As measured, TbFe4As12 (Im-3, filled skutterudite, for Tb) is found to have an effective paramagnetic moment of 9.76 μB.